W (polycrystal, conductivity, sintered, 99.5% purity) | experimental | resistivity 5.88 μΩ cm
Mo (2600 K) | experimental | resistivity 74 μΩ cm
Pt0.9Ir0.1 (273.15 K) | experimental | resistivity 24 μΩ cm
Al65Cu20Co15 (decagonal quasicrystal, along c, 298 K) | experimental | resistivity 39 μΩ cm
Ni0.5Rh0.5 | experimental | resistivity 40.9 μΩ cm
Zn (trace Fe, 273 K) | experimental | resistivity 5.75 μΩ cm
Au (293 K) | experimental | resistivity 2.21 μΩ cm
Sn (tetragonal, along c, 298 K) | experimental | resistivity 13.3 μΩ cm
Fe (ideally pure, 295 K) | experimental | resistivity 9.8 μΩ cm
Ti (conductivity, commercial purity, 298 K) | experimental | resistivity 41.7 μΩ cm
TiB2 (293 K) | experimental | resistivity 10 μΩ cm
Ag (fcc, 273 K) | experimental | resistivity 1.47 μΩ cm